Measured properties

Measurements on SiO2 (amorphous, deuterium gas diffusion, for D, 573 to 1273 K) yield a diffusion prefactor D0 of 0.00051 cm²/s.

Measurements on Ag0.9825Cu0.0175 (for Ag, 1023 to 1123 K) yield a diffusion prefactor D0 of 0.66 cm²/s.

Measurements on Fe (polycrystal, for Fe, 1223 to 1473 K) yield a diffusion prefactor D0 of 0.72 cm²/s.

By experiment, one obtains for Ti0.4U0.6 (γ, interdiffusion, for Ti, 1223 to 1348 K) a diffusion prefactor D0 of 0.004 cm²/s.